Experimental results

When Pr2O3 (298 K) is measured, the formation enthalpy is -1809.6 kJ/mol.